Reported measurements

## ZrSiO4 (zircon, blue and colorless gem variety)
Experimental results
density: 4.7 g/cm³

## Au (specific gravity, 298 K)
Experimental results
density: 19.3 g/cm³

## NH3OHCl (solid, 293 K)
Experimental results
density: 1.68 g/cm³

## PbTeO3 (monoclinic)
Experimental results
density: 7.282 g/cm³

## Ca2Mn7(Si5O14OH)2(H2O)5 (inesite)
Experimental results
density: 3.1 g/cm³

## Ga2Te3 (zinc blende)
Experimental results
density: 5.57 g/cm³

## Tl2O3 (Ia-3, avicennite, bixbyite type, from X-ray cell)
Experimental results
density: 10.353 g/cm³

## Pd (260 K)
Experimental results
density: 12.043 g/cm³

## ZnWO4
Experimental results
density: 7.8 g/cm³

## Sn (β)
Experimental results
density: 7.2867 g/cm³

## LiAlSi2O6 (spodumene (monoclinic))
Experimental results
density: 3.2 g/cm³

## NaCl (Fm-3m, halite, 298 K)
Experimental results
density: 2.165 g/cm³

## NaAlSi2O6 (jadeite)
Experimental results
density: 3.4 g/cm³

## Eu (bcc)
Experimental results
density: 5.22 g/cm³

## K2UO2(SO4)2(H2O)2 (orthorhombic)
Experimental results
density: 3.363 g/cm³

## FeTiNdO5 (Pbam, powder, HoMn2O5 type)
Experimental results
density: 5.66 g/cm³